ScSb | lab-measured | bulk modulus 58 GPa
Cu (from single-crystal elastic constants, 298 K) | lab-measured | bulk modulus 136.8 GPa
ZrC (Fm-3m, NaCl type (B1), sample density 6.118 g/cm3, 298 K) | lab-measured | bulk modulus 214.2 GPa
AlSb | lab-measured | bulk modulus 58 GPa
Pt | lab-measured | bulk modulus 279 GPa
Re (Reuss value from single-crystal elastic constants, 298 K) | lab-measured | bulk modulus 366.9 GPa
Ag0.9866Cd0.0134 (298 K) | lab-measured | bulk modulus 102.6 GPa
InSb (F-43m, zincblende, low-temperature limit) | lab-measured | bulk modulus 48 GPa
GeS (alpha-SnS type) | lab-measured | bulk modulus 40.7 GPa
CuFeO2 (powder, delafossite, 3rd-order Birch-Murnaghan fit to 10 GPa) | lab-measured | bulk modulus 156 GPa
NaCl (adiabatic, 450 K) | lab-measured | bulk modulus 23.7 GPa
B (α, Vinet fit to 100 GPa) | lab-measured | bulk modulus 207.1 GPa